compound, source, core-level binding energy [eV]
"Eu2(SO4)3(H2O)8 (4f, ionization energy from vacuum level, main peak, for Eu)", measured, 16
"GeO2 (powder, 3d, for Ge, 298 K)", measured, 32.6
"PbO (film, 4f7/2, oxide component of 1.8 ML film on Au, argon sputtered, O/Pb 0.9, for Pb)", measured, 138.1
"Mo (3s, for Mo)", measured, 505
"CuO (film, tenorite, 2p3/2, mixed CuO/Cu2O layer on TiO2 nanorods, fitted peak, for Cu)", measured, 933.5
"CuS (2p3/2, for Cu)", measured, 932
"As2O3 (3p1/2, for As)", measured, 150
"FeS (S 2p, referenced to C 1s = 285.0 eV, for S)", measured, 162.8
"PbO2 (film, Pb 4f5/2, Pb4+ component, electrodeposited undoped coating, for Pb)", measured, 142.01
"Cs (O1, for Cs)", measured, 23
"Ni (2p3/2, ion etched, for Ni)", measured, 852.7
"WC (film, 4f7/2, sputtered film, for W)", measured, 31.7